compound, source, Debye temperature [K]
"Li (zero-temperature value, extrapolated from 4 K, elastic)", lab-measured, 326.74
"HCl (solid, valid for 0-20 K, low-temperature phase, calorimetric)", lab-measured, 127.6
"Rb (effective value at T near half the Debye temperature, calorimetric)", lab-measured, 60
LaB6 (diffraction), lab-measured, 710
"Zn (from specific heat near T = half the Debye temperature, calorimetric)", lab-measured, 250
"K (low-temperature limit, from T^3 term at 0.25-0.53 K, calorimetric)", lab-measured, 90
Th (elastic), lab-measured, 167
"Ba8Ni3.8Si42.2 (Pm-3n, clathrate type-I, calorimetric)", lab-measured, 431
Al (from the -2 moment of the phonon spectrum (Debye-Waller type)), lab-measured, 405
LaFe4Sb12, lab-measured, 305
"Co (low-temperature limit, calorimetric, 2 to 18 K)", lab-measured, 445
Ta (calorimetric), lab-measured, 244
"Au (high-temperature harmonic value, from entropy corrected to fixed volume, calorimetric)", lab-measured, 176
C (diamond), lab-measured, 2240
"RbMnF3 (Pm-3m, perovskite (cubic), from room-temperature elastic constants, Hill average, elastic, 295 K)", lab-measured, 376.6
"S (α, orthorhombic, 40 K)", lab-measured, 250
"Fe (low-temperature limit, calorimetric, 1 to 20 K)", lab-measured, 469
"Si (elastic-limit (low-temperature) value, semiconducting phase)", lab-measured, 647
"Sc (α, at 0 K, calorimetric)", lab-measured, 345.3
NaCl, lab-measured, 297
"Ge (low-temperature limit, approximate)", lab-measured, 374
"FeCr2O4 (spinel, from single-crystal elastic constants, apparently counted per formula unit rather than per atom, elastic)", lab-measured, 371
LiNbO3 (R3c), lab-measured, 503
"Pb (best fit of Debye curve to heat capacity over the range, calorimetric, 14 to 573 K)", lab-measured, 88